As2Te3 (P21/c) | experimental | density 6.1 g/cm³
MgFe2O4 (Fd-3m, spinel, given as specific gravity) | experimental | density 4.52 g/cm³
P4N4Br8 (293 K) | experimental | density 3.439 g/cm³
KBr0.765I0.235 (Fm-3m, rock salt, X-ray density, 300 K) | experimental | density 2.85 g/cm³
Cu (fcc, solid at melting point, 1356 K) | experimental | density 8.32 g/cm³
Na2H2P2O7(H2O)6 (monoclinic) | experimental | density 1.862 g/cm³
SnSO4 (given as specific gravity) | experimental | density 4.18 g/cm³
MoOPO4 (P4/n, directly measured density) | experimental | density 4.06 g/cm³